Measured properties

composition, source, ferroelectric Curie temperature [°C]
"Bi2.7Gd0.3TiNbO9 (ceramic, two-layer Aurivillius)", experimental, 950
"AgNbO3 (ferroelectric to antiferroelectric transition, not to paraelectric)", experimental, 67